Reported measurements

Task: give the experimental result for TaSe2 (P63/mmc, 2H).
Answer: superconducting temperature 0.1 K

Task: give the experimental result for La1.8Sr0.2CuO4.
Answer: superconducting temperature 39 K

Task: give the experimental result for HgBa2CuO4 (Hg-1201, oxygen-excess O4+delta, formal Cu valence +2.16).
Answer: superconducting temperature 98 K

Q: What superconducting temperature has been measured for Y0.2Ho0.2Er0.2Tm0.2Yb0.2Ba2Cu3O7 (polycrystal, oxygen content 7-δ, nominal composition)?
A: 92 K.

Q: What superconducting temperature has been measured for HgBa2CaCu2O6 (Hg-1212, bulk sample, oxygen content near optimum)?
A: 125 K.

Q: What superconducting temperature has been measured for LaO0.84F0.16FeAs (x approximately 0.16)?
A: 26 K.

Q: What superconducting temperature has been measured for YBa2Cu3O7 (ceramic)?
A: 91.3 K.

Q: What superconducting temperature has been measured for Nb3Sb (residual resistivity ratio 44)?
A: 0.2 K.

Task: give the experimental result for CuV2S4 (Fd-3m, spinel).
Answer: superconducting temperature 4.5 K

Q: What superconducting temperature has been measured for YBa2Cu3O7 (zero field, transition midpoint)?
A: 92.8 K.

Q: What superconducting temperature has been measured for BSr2Ca3Cu4O11 (P4/mmm, maximum Tc)?
A: 110 K.

Q: What superconducting temperature has been measured for CeCoIn5 (zero field)?
A: 2.3 K.